According to lab measurements, CuO (polycrystal, monoclinic, photoexcited holes, 1.46 eV excitation, Hall, 4.2 K) has a hole mobility of 1 m²/(V s).

According to lab measurements, Pb0.8Sn0.2Te (Fm-3m, NaCl type, 77 K) has a hole mobility of 2 m²/(V s).

According to lab measurements, Si (bulk, 298 K) has a hole mobility of 0.05 m²/(V s).

According to lab measurements, SiC (P63mc, 4H, undoped, 300 K) has a hole mobility of 0.012 m²/(V s).

According to lab measurements, InAs (low field, 298 K) has a hole mobility of 0.05 m²/(V s).

In the laboratory, Si (pure, 300 K) shows a hole mobility of 0.048 m²/(V s).

According to lab measurements, HgTe (300 K) has a hole mobility of 0.016 m²/(V s).